Measured properties

composition, source, Poisson's ratio
"Cu (annealed, 293 K)", experimental, 0.344
"SiO2 (low quartz, 296 K)", experimental, 0.084
"SiO2 (amorphous, isotropic solid, 290 K)", experimental, 0.17
"Al2O3 (polycrystal, high-density, porosity below 5%, 298 K)", experimental, 0.26
"CsBr (Pm-3m, CsCl type, Hill average of single-crystal constants, 298 K)", experimental, 0.262
"CeB6 (equals c12/(c11+c12), not polycrystal average, along [100], 200 K)", experimental, 0.033
AlN (ceramic), experimental, 0.238
"B4C (ceramic, density 2.516 g/cm3)", experimental, 0.164
"Si3N4 (ceramic, pressureless sintered, with sintering additives)", experimental, 0.25
"CsPbCl3 (Pm-3m, cubic perovskite, Hill average of single-crystal constants, 323 K)", experimental, 0.373
HfO2 (bulk value), experimental, 0.25
Cs (bcc), experimental, 0.3
KCl, experimental, 0.28
"Ti (P63/mmc, α (hcp))", experimental, 0.36
Ni (isotropic), experimental, 0.31
"InP (F-43m, zincblende)", experimental, 0.36
"Cu6Sn5 (P63/mmc, NiAs type)", experimental, 0.32
Al2O3, experimental, 0.21
"Cd (polycrystal, cast, 291 K)", experimental, 0.3
"C (diamond, indenter probe)", experimental, 0.07
"Al (Fm-3m, fcc)", experimental, 0.348
"B4C (approximate value, 298 K)", experimental, 0.21
"C (Fd-3m, diamond, -S12/S11 from single-crystal elastic constants, along [100], 298 K)", experimental, 0.1
"Cu (polycrystal, 99.95% pure, annealed, 298 K)", experimental, 0.35
Si (isotropic aggregate from single-crystal data), experimental, 0.223
"Al2O3 (ceramic, about 95% dense (3800 kg/m3), 293 K)", experimental, 0.24
W (1773 K), experimental, 0.3
Hf (298 K), experimental, 0.29
Mo, experimental, 0.32
PbF2, experimental, 0.335
Lu2O3 (790 K), experimental, 0.288
"BaSO4 (Pnma, polycrystal, barite, natural massive barite)", experimental, 0.27